Reported measurements

TiC (mean value) by measurement -> linear thermal expansion coefficient 7.4 10⁻⁶/K
Cu0.776Mn0.224 (well-annealed alloy, provisional evaluated values, 293 K) by measurement -> linear thermal expansion coefficient 20.3 10⁻⁶/K
Al2O3 (R-3c, α, mean up to 1000 C) by measurement -> linear thermal expansion coefficient 9.7 10⁻⁶/K
U3Si2 (P4/mbm, tetragonal, 293 to 873 K) by measurement -> linear thermal expansion coefficient 15.2 10⁻⁶/K
ScN (face-centred cubic, 293 to 1343 K) by measurement -> linear thermal expansion coefficient 8.4 10⁻⁶/K
Ti (253 to 373 K) by measurement -> linear thermal expansion coefficient 9 10⁻⁶/K
Zr2Be17 (polycrystal, 300 to 1255 K) by measurement -> linear thermal expansion coefficient 13.5 10⁻⁶/K
BeO (average of several literature sources, 373 K) by measurement -> linear thermal expansion coefficient 6 10⁻⁶/K
Ge0.15Se0.85 (amorphous) by measurement -> linear thermal expansion coefficient 32.3 10⁻⁶/K
BeO (ceramic, 94% dense, 298 to 1273 K) by measurement -> linear thermal expansion coefficient 8 10⁻⁶/K
Sn (in the basal plane, 287 to 298 K) by measurement -> linear thermal expansion coefficient 16.8 10⁻⁶/K
Eu2O3 (cubic) by measurement -> linear thermal expansion coefficient 7.02 10⁻⁶/K
Al2SiO5 (kyanite, along c, 298 to 1073 K) by measurement -> linear thermal expansion coefficient 10.9 10⁻⁶/K
SiC (ceramic, sintered body) by measurement -> linear thermal expansion coefficient 3.2 10⁻⁶/K
BaSi2O5 (amorphous) by measurement -> linear thermal expansion coefficient 10.35 10⁻⁶/K
BeO (ceramic, 99.5% pure, 298 to 773 K) by measurement -> linear thermal expansion coefficient 7.7 10⁻⁶/K